compound, source, bond length [Å]
"MnF2 (rutile type, other two of the six M-X bonds, for Mn-F)", measured, 2.104
"Sb (R-3m, rhombohedral A7, for Sb-Sb, 293 K)", measured, 2.903
"Mg2SiO4 (Pnma, forsterite, Mg(1)-O(1) bond, for Mg-O, 803 K)", measured, 2.096
"CsMnF4 (shortest bond of Jahn-Teller distorted octahedron, for Mn-F)", measured, 1.81
"IrP3 (Im-3, skutterudite, shorter edge of pnicogen ring, for P-P)", measured, 2.233
"Cr2F5 (Cr(III) site, average, for Cr-F)", measured, 1.89
"FeO (stoichiometric, high-spin, octahedral Fe, for Fe-O)", measured, 2.1615
"MnP4 (triclinic 6-layer (6L), average, P atoms with three P neighbours, for P-P)", measured, 2.232